compound, source, refractive index
"C (Fd-3m, diamond, approximate, visible light)", lab-measured, 2.42
"Al2O3 (R-3c, at 104384 nm, sapphire, in the basal plane)", lab-measured, 3.106
"Ta2O5 (film, at 550 nm, ion-plated film)", lab-measured, 2.24
"Na2Fe2Al(PO4)3 (at 589 nm, least principal value)", lab-measured, 1.688
"Na0.8Ca0.2Al1.2Si2.8O8 (at 589 nm, plagioclase (oligoclase), greatest principal value)", lab-measured, 1.546
"Na3AlF6 (at 589 nm, cryolite, single value listed)", lab-measured, 1.34
"CrN (film, at 800 nm, carlsbergite)", lab-measured, 2.439
"SiO2 (at 589 nm, quartz, one index of a birefringent crystal)", lab-measured, 1.544